BeO (P63mc, ceramic, wurtzite, 99.5% purity) | measured | Vickers hardness 11.768 GPa
SiC (F-43m, β, cubic) | measured | Vickers hardness 28 GPa
Ni (fcc, Meyer hardness, 1.08 HV, load about 2 N) | measured | Vickers hardness 0.648 GPa
CaSO4(H2O)2 (gypsum) | measured | Vickers hardness 0.3 GPa
MgAl2O4 (Fd-3m, ceramic, spinel, 94.7% dense, 0.77 um grains, conventionally sintered) | measured | Vickers hardness 7.26 GPa
MgO (polycrystal) | measured | Vickers hardness 6.2 GPa
ZrB2 (ceramic, spark plasma sintered, about 98.65% dense) | measured | Vickers hardness 16.64 GPa
Ti3SiC2 (polycrystal) | measured | Vickers hardness 3 GPa
Cu3Al2 | measured | Vickers hardness 5.58 GPa
B4C (ceramic) | measured | Vickers hardness 30 GPa
Y2.97Nd0.03Al5O12 (ceramic, mean over 0.2-5 kg loads) | measured | Vickers hardness 12.5 GPa
Be (hexagonal) | measured | Vickers hardness 1.67 GPa
SiC (500 gm load, approximate average over grain sizes, 298 K) | measured | Vickers hardness 27.5 GPa